Reported measurements

formula & method & bulk modulus [GPa] \\
\hline
NaMgF3 (orthorhombic perovskite, adiabatic, isotropic average, 298 K) & experiment & 76 \\
GeO2 (P42/mnm, rutile) & experiment & 265 \\
Ne (solid) & experiment & 1 \\
MgCr2O4 (Fd-3m, spinel) & experiment & 189 \\
NaNO3 & experiment & 26 \\
SiC (ceramic, hot-pressed, 298 K) & experiment & 221 \\
CsAl(SO4)2(H2O)12 (adiabatic, from single-crystal constants, 298 K) & experiment & 21 \\
InSe (Fm-3m, powder, rock-salt, high-pressure phase, equation of state extrapolated to zero pressure) & experiment & 51 \\